SrWO4 (tetragonal) was studied experimentally, and its unit cell equals a = 5.411 Å, c = 11.924 Å.